Reported measurements

RbBr (Fm-3m, NaCl structure, 600 K) was studied experimentally, and its linear thermal expansion coefficient equals 48 10⁻⁶/K.